Experimental results

In the laboratory, BeAl2O4 (at 589 nm, chrysoberyl, synthetic alexandrite, Cr-doped, greatest principal value) shows a refractive index of 1.751.
According to lab measurements, CuCl2(H2O)2 (at 589 nm, eriochalcite, greatest principal value) has a refractive index of 1.745.
According to lab measurements, Te (4 to 8 um, approximate, in the basal plane) has a refractive index of 4.9.
In the laboratory, MgO (film, at 550 nm, substrate at 50 C during deposition) shows a refractive index of 1.7.
According to lab measurements, Nb0.5Ti0.5 (at 5000 nm, not annealed) has a refractive index of 9.5.
According to lab measurements, LiNb0.08Ta0.92O3 (at 850 nm, along c, 293 K) has a refractive index of 2.1559.
In the laboratory, CdSe (at 2120 nm, along c) shows a refractive index of 2.4858.
In the laboratory, ZnO (at 589 nm, along c) shows a refractive index of 2.02.